formula & method & melting point [°C] \\
\hline
ZrO2 & experiment & 2665 \\
Gd & experiment & 1300 \\
Yb2O3 & experiment & 2450 \\
AlN (P63mc, wurtzite) & experiment & 2750 \\
Ag3Te2 (incongruent) & experiment & 465 \\
Ca3SiO5 (incongruent, approximate) & experiment & 2070 \\
PuB2 (hexagonal) & experiment & 1825 \\
RbCdCl3 & experiment & 499 \\
Ce2(WO4)3 & experiment & 1089 \\
Sm2SiO5 & experiment & 1940 \\
AsI3 (R-3, trigonal, D0_5 type) & experiment & 144 \\
BaAl2O4 & experiment & 1820 \\
Bi2Sr1.5Ca1.5Cu2O8 (incongruent, approximate, in oxygen) & experiment & 900 \\
(XeF2)2(VF5) (incongruent) & experiment & 44 \\
CaCl2(H2O)6 (antarcticite, incongruent) & experiment & 30.08 \\
TiS (incongruent (peritectic)) & experiment & 1780 \\
Rb3ZrF7 & experiment & 897 \\
Ba(VO3)2 & experiment & 707 \\
CaBr2(H2O)3 & experiment & 80 \\
Cs3GdF6 (congruent) & experiment & 997 \\
BeI2 & experiment & 488 \\
Li4SiO4 (incongruent) & experiment & 1250 \\
ReSi2 (congruent) & experiment & 1980 \\
CsAlI4 & experiment & 250 \\